[lab-measured] Al2O3 (R-3c, α-Al2O3, Hill average of single-crystal constants, 298 K): shear modulus = 163 GPa
[lab-measured] NaAlSi2O6 (jadeite, isotropic average, 298 K): shear modulus = 85 GPa
[lab-measured] NbO2 (tetragonal, Hill average from single-crystal constants, 296 K): shear modulus = 97 GPa
[lab-measured] ZnS (β): shear modulus = 31 GPa
[lab-measured] Ca3Cr2(SiO4)3 (uvarovite): shear modulus = 92 GPa
[lab-measured] Mg (polycrystal, extruded): shear modulus = 16 GPa
[lab-measured] Ag: shear modulus = 29 GPa
[lab-measured] SiO2 (amorphous, vitreous silica, under 100 ppm water, 1273 K): shear modulus = 34 GPa
[lab-measured] Fe: shear modulus = 79 GPa
[lab-measured] Sn (293 K): shear modulus = 17 GPa
[lab-measured] B2O3 (amorphous, 573 K): shear modulus = 4.8 GPa
[lab-measured] Mg (maximum over crystal directions, 298 K): shear modulus = 18 GPa
[lab-measured] Se (hexagonal, Voigt-Reuss-Hill average of measured single-crystal constants, 300 K): shear modulus = 9.2 GPa
[lab-measured] B4C (ceramic, 298 K): shear modulus = 197 GPa
[lab-measured] HgTe (Hill average from single-crystal stiffnesses, 290 K): shear modulus = 15 GPa
[lab-measured] Al2O3 (ceramic): shear modulus = 151 GPa
[lab-measured] Cu (fcc): shear modulus = 45 GPa
[lab-measured] Si: shear modulus = 75 GPa
[lab-measured] Si (Fd-3m, diamond, along [111]): shear modulus = 58 GPa
[lab-measured] Ti2O3 (R-3c, α-Al2O3 type, Hill average of single-crystal constants, 300 K): shear modulus = 94 GPa
[lab-measured] LaF3: shear modulus = 46 GPa
[lab-measured] Mg1.7Fe0.22SiH0.16O4 (Fd-3m, ringwoodite, hydrous, about 1 wt% H2O; VRH average, 298 K): shear modulus = 103 GPa
[lab-measured] Au (polycrystal, random orientation): shear modulus = 27 GPa
[lab-measured] ZrO2 (ceramic): shear modulus = 69 GPa
[lab-measured] Fe (bcc): shear modulus = 83 GPa
[lab-measured] Sr60Mg18Zn22 (amorphous): shear modulus = 7.7 GPa
[lab-measured] MgO (isotropic average, 1800 K): shear modulus = 94 GPa
[lab-measured] Zn4Si2O7(OH)2(H2O) (Imm2, hemimorphite, Hashin-Shtrikman average from single-crystal moduli, 298 K): shear modulus = 26 GPa
[lab-measured] Gd (hcp): shear modulus = 22 GPa
[lab-measured] Pd (polycrystal, coarse-grained, fully dense): shear modulus = 43 GPa
[lab-measured] Pr (polycrystal, 300 K): shear modulus = 17 GPa
[lab-measured] NaCl (halite, Voigt-Reuss-Hill average, 298 K): shear modulus = 15 GPa